Experimental results

[lab-measured] Ag (fit to entire heat capacity curve, calorimetric): Debye temperature = 215 K
[lab-measured] Zn (calorimetric): Debye temperature = 316 K
[lab-measured] C48Rb (calorimetric): Debye temperature = 372.5 K
[lab-measured] Co2SiO4 (elastic, 300 K): Debye temperature = 551 K
[lab-measured] Hf (99.96% purity): Debye temperature = 252 K
[lab-measured] Mo (representative value): Debye temperature = 379 K
[lab-measured] NaCl (from elastic constants measured near 0 K, elastic): Debye temperature = 322 K
[lab-measured] N2 (solid, from specific heat at T near half the Debye temperature, calorimetric): Debye temperature = 70 K
[lab-measured] TiO2 (near 0 K, from T^3 law, calorimetric): Debye temperature = 760 K
[lab-measured] KCl (from measurements near half the Debye temperature): Debye temperature = 240 K
[lab-measured] Ta (from low-temperature heat capacity, calorimetric): Debye temperature = 240 K
[lab-measured] KBr (from specific heat between 1/2 and 3/4 of the Debye temperature, calorimetric): Debye temperature = 177 K